Measured properties

formula	cohesive energy (measured) [kJ/mol]
Nb (standard atomization enthalpy)	724
Na2CrO4 (298 K)	2950
Mo (standard enthalpy of atomisation)	651
PbCl2 (298 K)	798
Ba (molar heat of atomization)	180
Mn (standard enthalpy of atomisation at 298.15 K, 298 K)	281
Er (enthalpy of atomisation at 298 K, 298 K)	316
Al (fcc, atomization enthalpy at 298 K, 298 K)	326